Laboratory data

As measured, C (diamond, natural diamond, first-order Raman line) is found to have a zone-centre TO phonon of 1332 cm⁻¹.
As measured, KI (film, 298 K) is found to have a zone-centre TO phonon of 102 cm⁻¹.